| formula | Debye temperature [K], measured |
|---|---|
| Ne (solid, limit T to 0 K, calorimetric) | 75 |